[measured] FeAl (approximate literature value): vacancy formation energy = 0.7 eV
[measured] Au (fcc): vacancy formation energy = 0.98 eV
[measured] Ag (Fm-3m, fcc): vacancy formation energy = 1.11 eV
[measured] Cu (monovacancy, trapping model analysis): vacancy formation energy = 1.28 eV
[measured] Ag (Fm-3m, fcc): vacancy formation energy = 0.99 eV
[measured] Pb (recommended monovacancy formation enthalpy): vacancy formation energy = 0.5 eV
[measured] Pb (fcc): vacancy formation energy = 0.58 eV
[measured] Cu: vacancy formation energy = 1.4 eV